Reported measurements

Al2O3 (ceramic, 99.5% pure substrate, density 3.85 g/cm3, 298 to 573 K) by measurement -> linear thermal expansion coefficient 6.5 10⁻⁶/K
Pb (moderate temperatures, up to 400 F) by measurement -> linear thermal expansion coefficient 28.8 10⁻⁶/K